As measured, NdRhIn5 (along [001]) is found to have a Curie-Weiss temperature of 5.6 K.

As measured, (NH4)2FeF5(H2O) (Pbcn) is found to have a Curie-Weiss temperature of -8.5 K.

As measured, Er (powder) is found to have a Curie-Weiss temperature of 40 K.

CuVO3 (CuVO3 I, triclinic distorted ilmenite) was studied experimentally, and its Curie-Weiss temperature equals -41 K.

As measured, Mn2Sb2O7 (pyrochlore) is found to have a Curie-Weiss temperature of -33 K.

MnTiO3 (R-3, ilmenite) was studied experimentally, and its Curie-Weiss temperature equals -220 K.

As measured, Mn0.011Au0.989 (approximate, spin-glass alloy) is found to have a Curie-Weiss temperature of 1 K.

TiCrIr2B2 (fit 350-600 K) was studied experimentally, and its Curie-Weiss temperature equals -755 K.

As measured, MgCr2O4 (spinel) is found to have a Curie-Weiss temperature of -400 K.

As measured, ZnCr2O4 (spinel) is found to have a Curie-Weiss temperature of -392 K.

As measured, Co6Mo6C (η-carbide type) is found to have a Curie-Weiss temperature of -73 K.

As measured, CsCr0.98Al0.02F4 (P-62m, polycrystal, Curie-Weiss fit above 250 K) is found to have a Curie-Weiss temperature of -141 K.

As measured, DyMn12 is found to have a Curie-Weiss temperature of -398 K.

As measured, Sm is found to have a Curie-Weiss temperature of -60 K.

As measured, Fe3Si2O5(OH)4 (greenalite) is found to have a Curie-Weiss temperature of 24 K.

CeP (Fm-3m, NaCl type) was studied experimentally, and its Curie-Weiss temperature equals -12 K.

As measured, TlMnF4 (powder) is found to have a Curie-Weiss temperature of -7 K.

MnYb2Se4 (Fd-3m, spinel) was studied experimentally, and its Curie-Weiss temperature equals -23 K.

Pr (α, fit over 120-300 K) was studied experimentally, and its Curie-Weiss temperature equals 0 K.

YbOs2Si2 was studied experimentally, and its Curie-Weiss temperature equals -21 K.

SrGd2O4 (orthorhombic) was studied experimentally, and its Curie-Weiss temperature equals -6 K.

Ho2Sn2O7 (powder) was studied experimentally, and its Curie-Weiss temperature equals 1.8 K.

As measured, EuRu4Sb12 (Im-3, filled skutterudite) is found to have a Curie-Weiss temperature of 3 K.

CrSBr (along a) was studied experimentally, and its Curie-Weiss temperature equals 185 K.